Reported measurements

[measured] K2SiO3 (298 K): formation enthalpy = -372 kcal/mol
[measured] SnO2 (291 K): formation enthalpy = -138 kcal/mol
[measured] AlCl3 (298 K): formation enthalpy = -161 kcal/mol
[measured] H3PO4: formation enthalpy = -303 kcal/mol
[measured] WCl2 (298 K): formation enthalpy = -61 kcal/mol
[measured] MgHPO4: formation enthalpy = -414 kcal/mol
[measured] BaH2 (orthorhombic, C29 type): formation enthalpy = -41 kcal/mol
[measured] Mg2Sn: formation enthalpy = -17 kcal/mol
[measured] ICl: formation enthalpy = -7.9 kcal/mol
[measured] V2C (298 K): formation enthalpy = -35 kcal/mol
[measured] FeI2: formation enthalpy = -24 kcal/mol
[measured] NbN (298 K): formation enthalpy = -56 kcal/mol
[measured] FeBr2 (298 K): formation enthalpy = -57 kcal/mol
[measured] H3PO2: formation enthalpy = -140 kcal/mol
[measured] Ca(OH)2 (298 K): formation enthalpy = -235 kcal/mol
[measured] SeCl4: formation enthalpy = -46 kcal/mol
[measured] (NH4)2SnCl6 (298 K): formation enthalpy = -296 kcal/mol
[measured] SrTiO3: formation enthalpy = -399 kcal/mol
[measured] AgONC: formation enthalpy = 43 kcal/mol
[measured] HgTe (298 K): formation enthalpy = -7.6 kcal/mol
[measured] Cd3N2 (298 K): formation enthalpy = 39 kcal/mol
[measured] Na5P3O10 (I, 298 K): formation enthalpy = -1060 kcal/mol
[measured] MnF2 (298 K): formation enthalpy = -190 kcal/mol
[measured] As2S3 (298 K): formation enthalpy = -20 kcal/mol
[measured] NaBr: formation enthalpy = -90 kcal/mol
[measured] Ba(H2PO2)2(H2O) (298.15 K): formation enthalpy = -490 kcal/mol
[measured] AgF: formation enthalpy = -50 kcal/mol
[measured] CuCNO (fulminate): formation enthalpy = 26 kcal/mol
[measured] Pr2O3: formation enthalpy = -439 kcal/mol
[measured] GaBr3 (298 K): formation enthalpy = -92 kcal/mol
[measured] ZnO (wurtzite): formation enthalpy = -83 kcal/mol
[measured] Pb2SO5 (298 K): formation enthalpy = -280 kcal/mol